Laboratory data

Task: give the experimental result for EuCr0.1Fe0.9O3.
Answer: Néel temperature 572 K

Q: What Néel temperature has been measured for MnS2 (Pa-3, hauerite (pyrite type))?
A: 47.93 K.

Task: give the experimental result for TbB6 (Pm-3m, CaB6 type).
Answer: Néel temperature 19.5 K

Task: give the experimental result for Bi0.5La0.5MnO3.
Answer: Néel temperature 100 K

Q: What Néel temperature has been measured for Mn3Sn (hexagonal)?
A: 430 K.

Task: give the experimental result for NiCO3.
Answer: Néel temperature 25 K

Task: give the experimental result for PrBa2Cu3O6.9 (ordering of Pr sublattice, not Cu).
Answer: Néel temperature 14.5 K

Q: What Néel temperature has been measured for FeCl3?
A: 8.76 K.

Q: What Néel temperature has been measured for TmMn2Ge2?
A: 458 K.

Q: What Néel temperature has been measured for KNiF3?
A: 245 K.

Q: What Néel temperature has been measured for FeTe?
A: 63 K.

Task: give the experimental result for Dy (helical antiferromagnetic to paramagnetic).
Answer: Néel temperature 178 K

Q: What Néel temperature has been measured for MnF3 (perovskite)?
A: 43 K.

Task: give the experimental result for MnCO3.
Answer: Néel temperature 32.55 K

Task: give the experimental result for FeO(OH) (lepidocrocite (gamma), approximate, broad transition).
Answer: Néel temperature 73 K

Q: What Néel temperature has been measured for TmNi2B2C (approximate)?
A: 1.5 K.

Q: What Néel temperature has been measured for Cs2CoCl4?
A: 0.22 K.

Q: What Néel temperature has been measured for UPt3 (unusual order seen only by neutrons, long-range only below 20 mK)?
A: 5 K.

Q: What Néel temperature has been measured for EuTe?
A: 9.6 K.

Task: give the experimental result for BaTbO3 (R-3m).
Answer: Néel temperature 36 K

Q: What Néel temperature has been measured for CeZn (Pm-3m, CsCl type)?
A: 30 K.

Q: What Néel temperature has been measured for Gd0.7Ce0.3?
A: 110 K.

Task: give the experimental result for USnPt (F-43m, MgAgAs type).
Answer: Néel temperature 7 K

Task: give the experimental result for Mn1.96Fe0.04O3 (lower of two transitions).
Answer: Néel temperature 26 K